{"formula": "SiO2 (at 508 nm, α, in the basal plane)", "source": "measured", "refractive index": 1.548}